Rh2Ga9 is a metal, with no bandgap.

HfRh is a metal ($E_g$ = 0 eV).